formula, source, refractive index
"LiTaO3 (at 633 nm, listed as n0)", experimental, 2.18
Pd (at 633 nm), experimental, 1.7704
"CaCO3 (R-3c, at 589 nm, calcite, natural, post-ore stage, along c)", experimental, 1.4861
"Mn2NaSi3O8(OH) (P-1, at 589 nm, serandite, middle principal value)", experimental, 1.664